Experimental results

## Au
Experimental results
thermal conductivity: 308 W/(m K)